Experimental results

| compound | density [kg/m³], measured |
|---|---|
| Al (rounded engineering value) | 2700 |
| Ag (1200 K) | 9850 |
| (Fe0.08Ca0.85Mn0.07)3Al2Si3O12 (garnet) | 3617 |
| Al (99.75% pure, 293 K) | 2700 |
| SiO2 (amorphous, film) | 2300 |
| Nb (polycrystal, bcc, 99.97 wt% pure, recrystallized) | 8570 |
| RbCl (cubic, 298 K) | 2800 |
| Si (100 K) | 2330.8 |
| Kr (solid, at the triple point, 115.76 K) | 2900 |
| NpO2 (298 K) | 11138 |
| AgCN (298 K) | 3950 |
| CuSiO2(OH)2 (dioptase) | 3331 |
| Yb (β, fcc) | 6966 |
| C (graphite, pyrolytic graphite, 300 K) | 2210 |
| Ga2O3 (R-3c, α) | 6480 |
| Li2TiO3 | 3418 |